KTa0.65Nb0.35O3 (perovskite, approximate) by measurement -> ferroelectric Curie temperature 10 °C
Bi2.75Nd0.25Ti1.5W0.5O9 (Cmc21, ceramic, orthorhombic Aurivillius m=2) by measurement -> ferroelectric Curie temperature 681 °C
Bi2SrNb2O9 (Cmc21, powder, Aurivillius n = 2, A2_1am, direct transition to I4/mmm) by measurement -> ferroelectric Curie temperature 440 °C
Pb(Zr0.53Ti0.47)O3 (ceramic, doped with 0.5 wt% Nb2O5, 6% porosity) by measurement -> ferroelectric Curie temperature 371 °C
NaBa2Nb5O15 by measurement -> ferroelectric Curie temperature 570 °C
Sr5LaTi3Nb7O30 by measurement -> ferroelectric Curie temperature -7 °C
BaZr0.025Ti0.975O3 (ceramic) by measurement -> ferroelectric Curie temperature 105 °C
Bi0.36Pb0.576Ba0.0188Sr0.0452Sc0.36Ti0.64O3 (ceramic) by measurement -> ferroelectric Curie temperature 338 °C
KNbO3 (tetragonal, cubic to tetragonal) by measurement -> ferroelectric Curie temperature 435 °C
Ba0.8Pb0.12Ca0.08TiO3 (ceramic) by measurement -> ferroelectric Curie temperature 140 °C
Pb0.93La0.07Zr0.6Ti0.4O3 (ceramic) by measurement -> ferroelectric Curie temperature 160 °C
KTa0.6Nb0.4O3 by measurement -> ferroelectric Curie temperature 40 °C
(K0.5Na0.5Nb0.96Sb0.04O3)0.96(Bi0.5Na0.5Zr0.8Sn0.2O3)0.04 (ceramic) by measurement -> ferroelectric Curie temperature 240 °C
(K0.47Na0.47Li0.06)0.985Bi0.005NbO3 by measurement -> ferroelectric Curie temperature 455 °C
RbHSeO4 (phase III to phase II, both listed as ferroelectric) by measurement -> ferroelectric Curie temperature 97.6 °C
BaTiO3 (perovskite, cubic to tetragonal transition; up to 130 C depending on crystal quality) by measurement -> ferroelectric Curie temperature 120 °C